Experimental results

compound	static permittivity (lab-measured)
Pb5Ge3O11	41